Values from experiment

formula & method & refractive index \\
\hline
CaMn2O4 (Pbcm, at 589 nm, marokite, approximate value, greatest principal value) & experiment & 2.42 \\